Experimental results

formula	Vickers hardness (experimental) [kgf/mm²]
ZrN (film, plasma-sprayed coating, 0.1 kgf load, depends strongly on spraying conditions)	1250
CaSiO3 (α, pseudowollastonite)	1000
Al2O3 (ceramic, HV0.1 load)	2300
NaF (Fm-3m, NaCl structure, 77 K)	200
Al2O3 (ceramic, cold-pressed and sintered, density 3.91 g/cm3)	2400
Pt0.9335Fe0.0665 (polycrystal, solution treated and water quenched)	114
MoB2 (hexagonal, microhardness, 50 g load)	1380
W2B5 (P63/mmc, W2B5 type)	2660